- GdBa2Cu3O7: superconducting temperature (experimental) 92.5 K
- Ta33.5Sc11.055Cr22.445Hf11Zr11Ti11 (Im-3m, bcc, arc-melted, nominal composition): superconducting temperature (experimental) 4.4 K
- TiN (Fm-3m, B1): superconducting temperature (experimental) 5.49 K
- Tl2Ba2Ca3Cu4O12 (Tl-2234, oxygen content nominal): superconducting temperature (experimental) 120 K